Values from experiment

As measured, Ge (Fd-3m, diamond, 300 K) is found to have a linear thermal expansion coefficient of 5.8 10⁻⁶/K.

As measured, (Fe0.94Cr0.06)3C (polycrystal, cementite, mean from 293 K to Curie temperature, along a, 293 K) is found to have a linear thermal expansion coefficient of 4 10⁻⁶/K.

InSb (160 K) was studied experimentally, and its linear thermal expansion coefficient equals 4.08 10⁻⁶/K.

As measured, ZrB2 (1273 K) is found to have a linear thermal expansion coefficient of 5.5 10⁻⁶/K.

Al (600 K) was studied experimentally, and its linear thermal expansion coefficient equals 28.1 10⁻⁶/K.

Cu (Fm-3m, fcc, 273 to 373 K) was studied experimentally, and its linear thermal expansion coefficient equals 17.1 10⁻⁶/K.

As measured, TiN (mean over a temperature range) is found to have a linear thermal expansion coefficient of 9.4 10⁻⁶/K.

CuAl2 was studied experimentally, and its linear thermal expansion coefficient equals 16.1 10⁻⁶/K.

Sb (rhombohedral, along c, 293 K) was studied experimentally, and its linear thermal expansion coefficient equals 16.2 10⁻⁶/K.

Al6Si2O13 (mullite, mean, within about 25-1000 C) was studied experimentally, and its linear thermal expansion coefficient equals 5 10⁻⁶/K.

Ge (1200 K) was studied experimentally, and its linear thermal expansion coefficient equals 8 10⁻⁶/K.

As measured, Mn0.055Ag0.945 (293 K) is found to have a linear thermal expansion coefficient of 17.26 10⁻⁶/K.

As measured, Fe0.2Co3.8Sb11.5Te0.5 (Im-3, skutterudite, 300 to 700 K) is found to have a linear thermal expansion coefficient of 8.8 10⁻⁶/K.

V (298 K) was studied experimentally, and its linear thermal expansion coefficient equals 8.35 10⁻⁶/K.

As measured, FeCr2O4 (Fd-3m, spinel, 373 to 1373 K) is found to have a linear thermal expansion coefficient of 8.2 10⁻⁶/K.

As measured, Al2O3 (R-3c, sapphire, along c, 293 K) is found to have a linear thermal expansion coefficient of 5.5 10⁻⁶/K.

As measured, TiSi2 (Cmcm, film, C49, from film stress on Si and sapphire substrates, 343 to 643 K) is found to have a linear thermal expansion coefficient of 10.9 10⁻⁶/K.

As measured, Os (in the basal plane, 600 K) is found to have a linear thermal expansion coefficient of 4.76 10⁻⁶/K.

As measured, TiO2 (ceramic, high density) is found to have a linear thermal expansion coefficient of 8.9 10⁻⁶/K.

Se (amorphous, 200 K) was studied experimentally, and its linear thermal expansion coefficient equals 40 10⁻⁶/K.

As measured, Al2O3 (ceramic, hot pressed, essentially pure tool ceramic, 294 to 473 K) is found to have a linear thermal expansion coefficient of 7.2 10⁻⁶/K.

As measured, C (P63/mmc, graphite, in the basal plane, 293 K) is found to have a linear thermal expansion coefficient of -1.3 10⁻⁶/K.

NbBe12 (polycrystal, 300 to 1255 K) was studied experimentally, and its linear thermal expansion coefficient equals 14.9 10⁻⁶/K.

As measured, H2O (ice I, along c, 153 K) is found to have a linear thermal expansion coefficient of 25 10⁻⁶/K.